When (Fe0.85Mn0.15)3Al2Si3O12 (Ia-3d, garnet, Hill average from single-crystal constants, 298 K) is measured, the longitudinal speed of sound is 8.5 km/s.

Researchers measured MgO(Al2O3)3.5 (spinel, along [100], 293 K) and found that its longitudinal speed of sound is 9.1 km/s.

When H2O (ice) is measured, the longitudinal speed of sound is 4 km/s.

Researchers measured Al2O3 (R-3c, α-Al2O3, Hill average of single-crystal constants, 298 K) and found that its longitudinal speed of sound is 11 km/s.

When Be (along c, 293 K) is measured, the longitudinal speed of sound is 13 km/s.

When CaGeO3 (perovskite, isotropic aggregate) is measured, the longitudinal speed of sound is 8.2 km/s.

When Mg2SiO4 (Fd-3m, ringwoodite, anhydrous) is measured, the longitudinal speed of sound is 9.8 km/s.

Researchers measured LiBr (298 K) and found that its longitudinal speed of sound is 3.6 km/s.

When ZnO (along c) is measured, the longitudinal speed of sound is 6.4 km/s.

When Al2O3 (R-3c, α-Al2O3, adiabatic, Hill average of single-crystal constants, 300 K) is measured, the longitudinal speed of sound is 11 km/s.

When MgO is measured, the longitudinal speed of sound is 9.7 km/s.

When Al2SiO5 (Pnma, sillimanite, Hill average from single-crystal elastic constants, 298 K) is measured, the longitudinal speed of sound is 9.5 km/s.

When NaCl (Fm-3m, halite, along [100]) is measured, the longitudinal speed of sound is 4.8 km/s.

Researchers measured NaI (cubic, along [100], 298 K) and found that its longitudinal speed of sound is 2.7 km/s.

Researchers measured MgAl2O4 (spinel, along [111], 298 K) and found that its longitudinal speed of sound is 10 km/s.

Researchers measured B4C (ceramic, 298 K) and found that its longitudinal speed of sound is 14 km/s.

When Pb5Ge3O11 is measured, the longitudinal speed of sound is 3 km/s.

Researchers measured Ba0.075Sr0.025Yb0.1Co4Sb12 (Im-3, polycrystal, filled skutterudite, 99.4% dense, ball milled and hot pressed, 298 K) and found that its longitudinal speed of sound is 4.7 km/s.

When Na (along [111], 298 K) is measured, the longitudinal speed of sound is 3.6 km/s.

When Cr2O3 (R-3c, α-Al2O3 type (trigonal), Hill average, 293 K) is measured, the longitudinal speed of sound is 8.7 km/s.

When SiO2 (quartz, isotropic medium value, 298 K) is measured, the longitudinal speed of sound is 6.2 km/s.

Researchers measured CaCO3 (calcite, along [001]) and found that its longitudinal speed of sound is 5.4 km/s.

When KAlSi3O8 (microcline) is measured, the longitudinal speed of sound is 5.7 km/s.

Researchers measured Fe3Al2(SiO4)3 (almandine) and found that its longitudinal speed of sound is 8.5 km/s.